Experimental results

- Cr3C2 (orthorhombic): resistivity (experimental) 84 μΩ cm
- Dy (hexagonal, 298 K): resistivity (experimental) 93 μΩ cm